Measured properties

[lab-measured] Pt0.848Ir0.152: resistivity = 28.5 μΩ cm
[lab-measured] Fe0.952Ni0.048 (95 wt% Fe, 100 K): resistivity = 10 μΩ cm
[lab-measured] Fe (400 K): resistivity = 16.1 μΩ cm
[lab-measured] Li (polycrystal, 373.2 K): resistivity = 12.4 μΩ cm
[lab-measured] Ta0.881Al0.119 (film, sputtered thin film): resistivity = 240 μΩ cm
[lab-measured] YBa2Cu3O7 (film, at 87 GHz; oxygen content 7-δ, δ not stated; unirradiated epitaxial film, in the basal plane, 300 K): resistivity = 210 μΩ cm
[lab-measured] Pd (fcc, 293 K): resistivity = 10.54 μΩ cm
[lab-measured] Zn (given as electrical conductivity): resistivity = 5.88 μΩ cm
[lab-measured] Ag0.972Pt0.028 (polycrystal, annealed): resistivity = 3.8 μΩ cm
[lab-measured] Ni0.82Fe0.18 (film, thin film, magnetisation perpendicular to current): resistivity = 40 μΩ cm
[lab-measured] Al (conductivity, bulk): resistivity = 2.63 μΩ cm
[lab-measured] Cu42Zr58 (amorphous, film, sputtered amorphous alloy): resistivity = 172 μΩ cm
[lab-measured] Cu (polycrystal, electrodeposited, sulfate bath without additives, after annealing): resistivity = 1.7 μΩ cm
[lab-measured] Li (residual resistivity subtracted, 80 K): resistivity = 0.995 μΩ cm
[lab-measured] Cu (99.9% purity, 293 K): resistivity = 1.78 μΩ cm
[lab-measured] In (electrical conductivity, 273 K): resistivity = 8.33 μΩ cm